Reported measurements

## NH4H2PO4
Measured results
second-harmonic coefficient: 0.47 pm/V

## CdSe (at 10600 nm, d33)
Measured results
second-harmonic coefficient: 36 pm/V